Measured properties

BaO (atomization energy of the solid, per formula unit) by measurement -> cohesive energy 982 kJ/mol
Fe (sublimation enthalpy at 25 C, 298 K) by measurement -> cohesive energy 405 kJ/mol
Ce (enthalpy of sublimation) by measurement -> cohesive energy 419 kJ/mol
MnO (atomisation enthalpy at 298 K, 298.15 K) by measurement -> cohesive energy 915.1 kJ/mol
Zn (enthalpy of atomisation at 298 K, 298 K) by measurement -> cohesive energy 130.4 kJ/mol
MgCO3 (enthalpy of atomisation at 298 K, 298 K) by measurement -> cohesive energy 2707.7 kJ/mol
Ba (atomization enthalpy at 298 K, not 0 K, 298 K) by measurement -> cohesive energy 179.1 kJ/mol
Tl (enthalpy of atomisation at 298.15 K, 298 K) by measurement -> cohesive energy 181.2 kJ/mol
Tc (standard enthalpy of atomization, 298 K) by measurement -> cohesive energy 677 kJ/mol
Rh (standard enthalpy of atomization at 25 C, most stable form, 298 K) by measurement -> cohesive energy 577 kJ/mol
Ta (0 K) by measurement -> cohesive energy 781.4 kJ/mol
Ti (enthalpy of atomisation at 298.15 K, 298.15 K) by measurement -> cohesive energy 469.9 kJ/mol
Mo (standard enthalpy of atomization at 298 K, 298 K) by measurement -> cohesive energy 656.9 kJ/mol
Th (atomisation enthalpy at 298 K, 298 K) by measurement -> cohesive energy 602 kJ/mol
Se (standard enthalpy of atomisation) by measurement -> cohesive energy 227.2 kJ/mol
S (standard enthalpy of atomization at 298 K, 298 K) by measurement -> cohesive energy 277 kJ/mol